Take the bandgap of Al0.2Ga0.8Sb to be 0.94 eV. UCoGa is a metal (Eg = 0 eV).